In the laboratory, KHF2 (α, 298 K) shows a formation enthalpy of -222 kcal/mol.
According to lab measurements, NbOCl2 has a formation enthalpy of -185 kcal/mol.
In the laboratory, FeAl (Pm-3m, B2) shows a formation enthalpy of -12 kcal/mol.
In the laboratory, Al2O3 (ρ, 298 K) shows a formation enthalpy of -391 kcal/mol.